Reported measurements

composition & method & unit cell \\
\hline
CaLa2Si2O8 (hexagonal) & experiment & a = 11.01 Å, c = 8.85 Å \\